Values from experiment

When LiNbO3 (R3c) is measured, the piezoelectric coefficient e22 is 2.5 C/m².
When LiTaO3 (trigonal) is measured, the piezoelectric coefficient e22 is 1.67 C/m².
Researchers measured LiNbO3 (trigonal, 298 K) and found that its piezoelectric coefficient e22 is 2.4 C/m².
When LiTaO3 (298 K) is measured, the piezoelectric coefficient e22 is 1.59 C/m².